Experiment gives ZrO2 (ceramic, tetragonal, 298 K) a thermal conductivity of 2.7 W/(m K).
Experiments find that C (pyrolytic graphite, along c, 973 K) has a thermal conductivity of 1.6 W/(m K).
Experiment gives Yb0.2Lu1.8O3 (ceramic, 200 K) a thermal conductivity of 17 W/(m K).
Experiments find that BaWO4 (tetragonal) has a thermal conductivity of 3 W/(m K).
Experiment gives Pt0.9Ir0.1 (273.15 K) a thermal conductivity of 31 W/(m K).
Experiments find that SiC (alpha, 167 K) has a thermal conductivity of 970 W/(m K).
Experiment gives BeO (ceramic, 99.5% pure substrate, density 2.88 g/cm3, 298 K) a thermal conductivity of 250 W/(m K).
Experiments find that Si0.75Ge0.25 (amorphous, film) has a thermal conductivity of 0.76 W/(m K).